{"formula": "YAlO3 (orthorhombic perovskite, Nd-doped, along b)", "source": "experimental", "refractive index": 1.96}
{"formula": "S (at 589 nm, orthorhombic, least principal value)", "source": "experimental", "refractive index": 1.96}
{"formula": "ZrO2 (film, at 633 nm)", "source": "experimental", "refractive index": 1.9}
{"formula": "B2O3 (amorphous, glass)", "source": "experimental", "refractive index": 1.459}
{"formula": "NaAlSi2O6 (polycrystal, at 589 nm, jadeite, approximate mean, natural jade)", "source": "experimental", "refractive index": 1.66}
{"formula": "Mn3B2O6 (Pnnm, at 589 nm, jimboite, greatest principal value)", "source": "experimental", "refractive index": 1.821}
{"formula": "FePO4(H2O)2 (at 589 nm, strengite, biaxial crystal)", "source": "experimental", "refractive index": 1.72}
{"formula": "LiMnPO4 (Pnma, at 589 nm, lithiophilite, olivine type, natural mineral, middle principal value)", "source": "experimental", "refractive index": 1.673}
{"formula": "Pb5(VO4)3Cl (P63/m, at 589 nm, vanadinite, in the basal plane)", "source": "experimental", "refractive index": 2.35}
{"formula": "Si3N4 (amorphous, at 525 nm, approximate, for 500-550 nm)", "source": "experimental", "refractive index": 2}
{"formula": "CaFCl (at 589 nm, least principal value)", "source": "experimental", "refractive index": 1.635}
{"formula": "Cu2AsO4OH (at 589 nm, least principal value)", "source": "experimental", "refractive index": 1.76}
{"formula": "Al2SiO5 (at 589 nm, fibrolite (sillimanite), least principal value)", "source": "experimental", "refractive index": 1.66}
{"formula": "Al2O3 (at 590 nm)", "source": "experimental", "refractive index": 1.76}
{"formula": "Nd2O3 (at 589 nm, 7-coordinated Nd, mean over crystal directions if anisotropic)", "source": "experimental", "refractive index": 2.1}
{"formula": "Na3AlF6 (at 550 nm)", "source": "experimental", "refractive index": 1.32}
{"formula": "NaCa2B9O14(OH)4(H2O)2 (P21/c, at 589 nm, studenitsite, greatest principal value)", "source": "experimental", "refractive index": 1.564}
{"formula": "NH4Er(SO4)2(H2O)2 (at 589 nm, least principal value)", "source": "experimental", "refractive index": 1.55}
{"formula": "Zn3(PO4)2(H2O)4 (Pnma, at 589 nm, hopeite, Rhodesia, small 2V, greatest principal value)", "source": "experimental", "refractive index": 1.582}
{"formula": "InP (at 590 nm)", "source": "experimental", "refractive index": 3.6}
{"formula": "ZnO (at 450 nm)", "source": "experimental", "refractive index": 2.1}
{"formula": "K2PtCl4 (at 589 nm, along c)", "source": "experimental", "refractive index": 1.548}
{"formula": "K2H(IO3)2Cl (at 1060 nm, along a, 298 K)", "source": "experimental", "refractive index": 1.67}
{"formula": "Al2SiO5 (P-1, at 589 nm, kyanite, middle principal value)", "source": "experimental", "refractive index": 1.721}
{"formula": "SiO2 (amorphous, film, at 1064 nm, ion beam sputtered, Spector with GC parameters)", "source": "experimental", "refractive index": 1.468}
{"formula": "SnO2 (P42/mnm, at 589 nm, cassiterite, least principal value)", "source": "experimental", "refractive index": 1.997}
{"formula": "MgF2 (polycrystal, at 1000 nm, Intran 1)", "source": "experimental", "refractive index": 1.378}
{"formula": "KCl (at 1060 nm, 298 K)", "source": "experimental", "refractive index": 1.5}
{"formula": "CeAl3(AsO4)2(OH)6 (R-3m, at 589 nm, arsenoflorencite-(Ce), natural sample, some La and Nd on Ce site, in the basal plane)", "source": "experimental", "refractive index": 1.739}
{"formula": "CuSO4(H2O)5 (P-1, at 589 nm, chalcanthite, least principal value)", "source": "experimental", "refractive index": 1.514}
{"formula": "SiO2 (quartz, along c)", "source": "experimental", "refractive index": 1.55}
{"formula": "FeCO3 (R-3c, at 589 nm, siderite, least principal value)", "source": "experimental", "refractive index": 1.633}